Laboratory data

Q: What thermal conductivity has been measured for U (polycrystal, 573.2 K)?
A: 33 W/(m K).

Q: What thermal conductivity has been measured for Mo (293 K)?
A: 143 W/(m K).

Q: What thermal conductivity has been measured for MgO (ceramic, approximate value)?
A: 37 W/(m K).

Task: give the experimental result for CaLa2S4 (I-43d, ceramic, cubic Th3P4 type).
Answer: thermal conductivity 1.7 W/(m K)